Experiments find that Mn1.967Fe1.033O4 (Fd-3m, spinel, quenched after annealing at 1210 °C, 298 K) has a unit cell of a = 8.53 Å.
Experiment gives IF4Sb2F11 a unit cell of a = 8.52 Å, b = 14.82 Å, c = 9.98 Å.
Experiment gives Ca2Al(PO4)2OH (bearthite, monoclinic) a unit cell of c = 8.26 Å.
Experiment gives Lu3Ga5O12 (Ia-3d, garnet) a unit cell of a = 12.17 Å.